Measured properties

[lab-measured] BaO (face-centred cubic): unit cell = a = 5.52 Å
[lab-measured] Ca7(SiO4)3(OH)2 (chegemite): unit cell = a = 5.07 Å, b = 11.4 Å, c = 23.56 Å
[lab-measured] CrBe2 (P63/mmc, MgZn2 type): unit cell = a = 4.24 Å, c = 6.92 Å
[lab-measured] CrZnAlO4 (Fd-3m, spinel): unit cell = a = 8.21 Å